By experiment, one obtains for Yb2SiO5 a melting point of 1950 °C.

By experiment, one obtains for NH4HF2 (orthorhombic) a melting point of 126 °C.

By experiment, one obtains for Y3Al5O12 (cubic, Ce-doped scintillator) a melting point of 1970 °C.

By experiment, one obtains for AgGaGe5Se12 (orthorhombic) a melting point of 707 °C.

Measurements on Cr2O3 (rhombohedral) yield a melting point of 2440 °C.

By experiment, one obtains for NH4PO2F2 a melting point of 213 °C.

Measurements on Ti (iodide titanium) yield a melting point of 1670 °C.

By experiment, one obtains for Th2N3 (P-3m1, La2O3 type) a melting point of 1750 °C.

By experiment, one obtains for UB4 (tetragonal, liquidus temperature) a melting point of 2550 °C.

Measurements on Te2OF10 (sample originally reported as Te2F10) yield a melting point of -34 °C.

Measurements on SiO2 (congruent) yield a melting point of 1730 °C.

By experiment, one obtains for In3Te3Br (incongruent) a melting point of 381 °C.

By experiment, one obtains for UB12 (cubic) a melting point of 2240 °C.

Measurements on Ca3TaGa3Si2O14 (langasite type, ordered) yield a melting point of 1350 °C.

Measurements on Ca2Nb2O7 yield a melting point of 1560 °C.

By experiment, one obtains for Cs a melting point of 30 °C.